Experimental results

Ir (at 590 nm) | measured | refractive index 2.4
RbBr (at 2000 nm) | measured | refractive index 1.532